Al (hard-drawn, 293 K) by measurement -> resistivity 2.9 μΩ cm
Pu (α, 298 K) by measurement -> resistivity 150 μΩ cm